Reported measurements

| compound | unit cell, measured |
|---|---|
| Mo (bcc) | a = 3.15 Å |
| CsC60 (body-centred orthorhombic, 283 K) | a = 9.095 Å, b = 10.225 Å, c = 14.173 Å |